Al6Si2O13 (ceramic, mullite) by measurement -> breakdown field 0.078 MV/cm
NaCl (along [100], 300 K) by measurement -> breakdown field 1.5 MV/cm
GaSb (cubic) by measurement -> breakdown field 0.04 MV/cm
Si3N4 (amorphous, film, plasma-enhanced CVD film, approximate) by measurement -> breakdown field 5 MV/cm
SiC (P63mc, 1e+17 carriers per cm³, 6H, n-type, donor doping 1e17 cm-3, along c, 300 K) by measurement -> breakdown field 3.2 MV/cm
BaTiO3 (0.02 cm thick, 273 K) by measurement -> breakdown field 0.04 MV/cm
NaBr by measurement -> breakdown field 1 MV/cm
SiC (P63mc, 4H, doping level 2.0e15 cm-3) by measurement -> breakdown field 3 MV/cm
Hf0.20Sn0.05Ti0.75O2 (film) by measurement -> breakdown field 4 MV/cm
SiO2 (amorphous, film, rapid thermal oxide without nitridation, 30-100 A thick, poly-Si gate) by measurement -> breakdown field 14.9 MV/cm
BeO (ceramic, ceramic of 2.80 g/cm3) by measurement -> breakdown field 0.15 MV/cm
SiO2 (amorphous, film, oxygen-implanted surface oxide, unannealed) by measurement -> breakdown field 5.1 MV/cm
SiO2 (amorphous, film, anodic oxide) by measurement -> breakdown field 5.2 MV/cm
NaBr by measurement -> breakdown field 0.81 MV/cm
SiO2 (amorphous, approximate, fused quartz) by measurement -> breakdown field 0.3 MV/cm
BN (298 K) by measurement -> breakdown field 3.74 MV/cm